Measured properties

In the laboratory, CaAl2Si2O7(OH)2(H2O) (lawsonite) shows a unit cell of a = 8.787 Å, b = 13.123 Å, c = 5.836 Å.
According to lab measurements, Al2TiO5 (powder, pseudobrookite, Bbmm setting) has a unit cell of a = 9.439 Å, b = 9.647 Å, c = 3.593 Å.